Laboratory data

| compound | Vickers hardness [kgf/mm²], measured |
|---|---|
| TiN (fcc metal lattice, microhardness) | 2450 |